Laboratory data

## KH2PO4 (tetragonal, along c, 138.1 K)
Measured results
thermal conductivity: 0.016 W/(cm K)